Laboratory data

Fe0.92Zn0.08 (Im-3m, α, chemical interdiffusion coefficient, for Zn, 926 K) | measured | diffusion coefficient 1.69e-13 cm²/s